Reported measurements

[experimental] La0.7Sr0.2K0.1MnO3 (R-3c, ceramic, rhombohedral perovskite, for Mn-O, 298 K): bond length = 1.95 Å
[experimental] Ga2SnTa5 (I4/mcm, W5Si3 type, for Ta-Ga): bond length = 2.735 Å
[experimental] OsAs2 (Pnnm, marcasite/loellingite type, four of the six cation-anion bonds, for Os-As, 298 K): bond length = 2.477 Å
[experimental] P3N3F6 (orthorhombic, for P-F): bond length = 1.521 Å